Values from experiment

## LiIO3 (d15)
Lab-measured results
second-harmonic coefficient: 4.4 pm/V

## KH2AsO4 (at 694.3 nm, d36)
Lab-measured results
second-harmonic coefficient: 0.45 pm/V

## KB5O8(H2O)4 (d31)
Lab-measured results
second-harmonic coefficient: 0.04 pm/V

## InAs (F-43m, at 10600 nm, zincblende, d14)
Lab-measured results
second-harmonic coefficient: 249 pm/V